compound, source, density [g/cm³]
UB2, lab-measured, 13
"SiO2 (quartz, given as specific gravity)", lab-measured, 2.6
"As2S3 (P21/c, orpiment, X-ray density)", lab-measured, 3.5
"Zr (reactor grade 702, 298 K)", lab-measured, 6.5
CoPtCl6(H2O)6, lab-measured, 2.7
"Fe3O4 (magnetite, synthetic)", lab-measured, 5.2
"Sm2S3 (cubic, 298 K)", lab-measured, 5.9
"S (cycloheptasulfur (S7), 193 K)", lab-measured, 2.1
"Pt (polycrystal, thick wire)", lab-measured, 21
"PbCu(AsO4)(OH) (Pnma, duftite-α, calculated from cell)", lab-measured, 6.6
"Th3N4 (R-3m, α)", lab-measured, 10
CaAl2Si2O8 (low-anorthite (δ)), lab-measured, 2.8
"Nd7Al3Si8N20O (trigonal, calculated from X-ray cell)", lab-measured, 5.6
"Pb9Sb22S42 (zinkenite, hexagonal, calculated from X-ray cell)", lab-measured, 5.3
Ti2SC, lab-measured, 4.6
"SrTiO3 (Pm-3m, perovskite, cubic, 298 K)", lab-measured, 5.1
FeOOH (goethite (α)), lab-measured, 4.3
"NaNi4(CO3)3(OH)3(H2O)3 (P63, kambaldaite, calculated from measured cell)", lab-measured, 3.2
"SiC (moissanite, synthetic, specific gravity)", lab-measured, 3.2
"SnO2 (P42/mnm, cassiterite, specific gravity of mineral)", lab-measured, 7
"ZnO (P63mc, zincite, printed as specific gravity)", lab-measured, 5.7
"BaZn0.5Re0.5O3 (perovskite, from unit-cell volume)", lab-measured, 7.8
"NH3OHCl (solid, 293 K)", lab-measured, 1.7
"Sc2O3 (ceramic, 298 K)", lab-measured, 3.8
"P (red phosphorus, type IV, prepared at 555 C for 48 h)", lab-measured, 2.3
HgS (metacinnabar), lab-measured, 7.7
Co3B (orthorhombic), lab-measured, 8.1
Au (native metal), lab-measured, 19
"FeAl2O4 (Fd-3m, hercynite)", lab-measured, 4.3
"K2ZrSi3O9(H2O) (P21/c, kostylevite, calculated from X-ray cell)", lab-measured, 2.8
SmH2, lab-measured, 6.5
F2 (solid), lab-measured, 1.9